{"formula": "K2Cu(Cu3O)2(PO4)4 (P-1, X-ray density)", "source": "measured", "density [g/cm³]": 4.055}
{"formula": "Ca3(VO4)2(H2O)8.5 (tetragonal)", "source": "measured", "density [g/cm³]": 2.14}
{"formula": "HfC (298 K)", "source": "measured", "density [g/cm³]": 12.6}
{"formula": "Ca6Al2(SO4)3(OH)12(H2O)24 (P63, ettringite, calculated from measured cell)", "source": "measured", "density [g/cm³]": 1.76}